Laboratory data

formula & method & stacking-fault energy [J/m²] \\
\hline
Al (Fm-3m, fcc) & experiment & 0.166 \\